Reported measurements

| composition | defect level below the conduction band [eV], measured |
|---|---|
| GaP (donor, P site, for Se) | 0.1 |